Reported measurements

According to lab measurements, BaZn2Fe15AlO27 (ceramic, W-type hexagonal ferrite) has a Curie temperature of 613 K. In the laboratory, Fe4(Fe(CN)6)3(H2O)15 shows a Curie temperature of 5.6 K. In the laboratory, Ga0.93Mn0.07As (film, nominal Mn content, 150 nm film on GaAs(001)) shows a Curie temperature of 80 K. According to lab measurements, ZnNiMnO4 (spinel) has a Curie temperature of 90 K.